Values from experiment

composition & method & bulk modulus [GPa] \\
\hline
Mg2SiO4 (olivine, isothermal) & experiment & 128 \\
RbF (cubic, from single-crystal elastic constants, 295 K) & experiment & 27 \\
GdSr2RuCu2O8 (P4/mmm, powder, tetragonal, Birch-Murnaghan fit to 32 GPa, with pressure derivative 8.5) & experiment & 147 \\
RbCl (Fm-3m, rock salt, adiabatic, 295 K) & experiment & 16 \\
CaCO3 (calcite, isotropic polycrystal average) & experiment & 77 \\
KCl (80 K) & experiment & 20 \\
AlH3 & experiment & 40 \\
Ge (cubic, from single-crystal elastic constants, 473 K) & experiment & 74 \\
Al2U & experiment & 83 \\
Ni (magnetically saturated, from single-crystal elastic constants) & experiment & 190 \\
CaO (adiabatic, 1200 K) & experiment & 99 \\
Sn (tetragonal, 298 K) & experiment & 55 \\
Cd(N3)2 & experiment & 29 \\
Pb0.9823Tl0.0177 (from single-crystal elastic constants, 296 K) & experiment & 44 \\
AmO2 & experiment & 205 \\
Fe0.91O (wüstite, isothermal) & experiment & 152 \\